Laboratory data

[measured] Mg0.29Zn0.71O (P63mc, film, wurtzite): exciton binding energy = 58 meV
[measured] CdS (hexagonal, free exciton, A valence band): exciton binding energy = 28 meV